Reported measurements

Experiment gives Be (along c, 293 to 923 K) a linear thermal expansion coefficient of 13.2 10⁻⁶/K.